Measured properties

Task: give the experimental result for NdCrO3 (Pnma, polycrystal, orthorhombic perovskite, Cr-O2 bond, for Cr-O).
Answer: bond length 1.939 Å

Q: What bond length has been measured for UTeN (P4/nmm, PbFCl type, for U-N)?
A: 2.35 Å.

Q: What bond length has been measured for NbCl4 (short Nb-Nb pair distance, for Nb-Nb)?
A: 3.06 Å.

Task: give the experimental result for NaCrSi2O6 (ureyite, clinopyroxene, middle of three Cr-O distances (2x), for Cr-O).
Answer: bond length 2.011 Å

Q: What bond length has been measured for HfTe5 (Cmcm, orthorhombic, for Te-Te)?
A: 2.763 Å.

Task: give the experimental result for InAs (for In-As).
Answer: bond length 2.615 Å

Task: give the experimental result for Dy2(OH)4SO4(H2O)2 (powder, shortest rare earth-hydroxyl oxygen distance, for Dy-O).
Answer: bond length 2.23 Å

Task: give the experimental result for Pu (I4/mmm, δ', for Pu-Pu, 738 K).
Answer: bond length 3.249 Å

Task: give the experimental result for RbVCl3 (intrachain metal-metal distance, for V-V).
Answer: bond length 3 Å

Q: What bond length has been measured for Co2SiO4 (Imma, beta (modified spinel), mean, M3 octahedron, for Co-O)?
A: 2.121 Å.

Task: give the experimental result for Zn5(OH)8(NO3)2(H2O)2 (C2/m, octahedral Zn(1)-OH, two bonds, for Zn-O).
Answer: bond length 2.02 Å

Q: What bond length has been measured for Cu2O (for Cu-O)?
A: 1.8411 Å.

Q: What bond length has been measured for Mg2SiO4 (Pnma, forsterite, Mg(2)-O(3) bond, shorter pair, for Mg-O, 1873 K)?
A: 2.12 Å.

Q: What bond length has been measured for Pb0.45Ca0.55Fe0.5Nb0.4Ta0.1O3 (ceramic, perovskite, mean over mixed Fe/Nb/Ta B site, for B-O)?
A: 1.9686 Å.

Q: What bond length has been measured for CrVO4 (mean metal-ligand distance, 4-coordinate, for V-O)?
A: 1.76 Å.

Task: give the experimental result for Hg (α, hR1, for Hg-Hg, 227 K).
Answer: bond length 2.993 Å